## TaC0.455 (recalculated with newer Ta2O5 formation heat, 298 K)
Measured results
formation enthalpy: -23 kcal/mol

## P (red (violet), relative to white phosphorus, 298 K)
Measured results
formation enthalpy: -4.2 kcal/mol

## MgTiO3 (geikielite)
Measured results
formation enthalpy: -376 kcal/mol

## PbCO3
Measured results
formation enthalpy: -170 kcal/mol

## NH4CO2NH2 (298 K)
Measured results
formation enthalpy: -154 kcal/mol

## NH4NCO
Measured results
formation enthalpy: -75 kcal/mol

## BaMoO4 (298 K)
Measured results
formation enthalpy: -372 kcal/mol

## KCl (Fm-3m, sylvite)
Measured results
formation enthalpy: -104 kcal/mol

## NaReO4 (298 K)
Measured results
formation enthalpy: -249 kcal/mol

## CaSO4(H2O)2 (gypsum, 298 K)
Measured results
formation enthalpy: -484 kcal/mol

## PtS (298 K)
Measured results
formation enthalpy: -21 kcal/mol

## ReO3 (298 K)
Measured results
formation enthalpy: -147 kcal/mol

## FeCl2 (298 K)
Measured results
formation enthalpy: -82 kcal/mol

## MnSO4(H2O)7 (298 K)
Measured results
formation enthalpy: -750 kcal/mol

## CaMoO4 (powellite, 298 K)
Measured results
formation enthalpy: -370 kcal/mol

## Pd(OH)2 (298 K)
Measured results
formation enthalpy: -92 kcal/mol